Laboratory data

## Cs2KCuF6 (Fm-3m, for Cu-F)
Experimental results
bond length: 1.8 Å

## Tl2Ba2CuO6 (I4/mmm, tetragonal Tl-2201, as-grown, non-superconducting, for Tl-O)
Experimental results
bond length: 2 Å

## Pd3(PS4)2 (P-3m1, trigonal, three bonds to bridging S, for P-S)
Experimental results
bond length: 2.1 Å

## MnCl2 (CdX2 type, for Mn-Cl)
Experimental results
bond length: 2.6 Å